Laboratory data

As measured, TiO2 (P42/mnm, rutile) is found to have a transverse speed of sound of 5.4 km/s.